Measured properties

AlN was studied experimentally, and its elastic constant C44 equals 118 GPa. As measured, CsI (cubic, 298 K) is found to have an elastic constant C44 of 6.29 GPa. BaO (293 K) was studied experimentally, and its elastic constant C44 equals 35.5 GPa. SiO2 (α-quartz) was studied experimentally, and its elastic constant C44 equals 57.3 GPa. As measured, LiF (Fm-3m, rock salt) is found to have an elastic constant C44 of 62.81 GPa. As measured, CsAl(SO4)2(H2O)12 is found to have an elastic constant C44 of 8.4 GPa. Er (P63/mmc, hcp, adiabatic, 298 K) was studied experimentally, and its elastic constant C44 equals 28.1 GPa. As measured, Dy (P63/mmc, α, hcp, 300 K) is found to have an elastic constant C44 of 24 GPa. As measured, Ag3AsS3 (trigonal, 298 K) is found to have an elastic constant C44 of 9 GPa. Na (300 K) was studied experimentally, and its elastic constant C44 equals 4.5 GPa. As measured, Zn (hexagonal, adiabatic, 298 K) is found to have an elastic constant C44 of 38.3 GPa. As measured, TiO2 (P42/mnm, rutile, 298 K) is found to have an elastic constant C44 of 124.43 GPa. Co (P63/mmc, ε, hcp) was studied experimentally, and its elastic constant C44 equals 71 GPa. As measured, Ti0.47V0.53 (β) is found to have an elastic constant C44 of 41.29 GPa. As measured, Al72Pd19.5Mn8.5 (icosahedral quasicrystal) is found to have an elastic constant C44 of 72.5 GPa. As measured, Li (Im-3m, bcc, adiabatic, 298 K) is found to have an elastic constant C44 of 8.89 GPa. Mg0.8Fe0.2SiO3 (orthorhombic pyroxene, 298 K) was studied experimentally, and its elastic constant C44 equals 81.8 GPa. C60 (fullerite, approximate, rounded value) was studied experimentally, and its elastic constant C44 equals 6 GPa. YbP (Fm-3m, NaCl structure) was studied experimentally, and its elastic constant C44 equals 62 GPa. As measured, Zn (hexagonal, 298 K) is found to have an elastic constant C44 of 38.8 GPa. As measured, Pb is found to have an elastic constant C44 of 14.9 GPa. As measured, ZnSe (cubic) is found to have an elastic constant C44 of 40.5 GPa. Ru (hexagonal, 293 K) was studied experimentally, and its elastic constant C44 equals 189.2 GPa. Si (cubic, adiabatic, 298 K) was studied experimentally, and its elastic constant C44 equals 80 GPa. As measured, Cu (Fm-3m, fcc, 298 K) is found to have an elastic constant C44 of 75 GPa. CsCl (Pm-3m, CsCl structure, adiabatic, 298 K) was studied experimentally, and its elastic constant C44 equals 8 GPa. KH2AsO4 (293 K) was studied experimentally, and its elastic constant C44 equals 12 GPa. As measured, KH2PO4 (tetragonal) is found to have an elastic constant C44 of 13.5 GPa. As measured, Ti0.27V0.73 (β) is found to have an elastic constant C44 of 41.48 GPa. Fe (Im-3m, bcc, 298 K) was studied experimentally, and its elastic constant C44 equals 116.5 GPa. HoB6 (200 K) was studied experimentally, and its elastic constant C44 equals 31 GPa. ZnS (298 K) was studied experimentally, and its elastic constant C44 equals 46.2 GPa.